Q: What melting point has been measured for KPbO2?
A: 650 °C.

Q: What melting point has been measured for Na7U6F31 (congruent)?
A: 718 °C.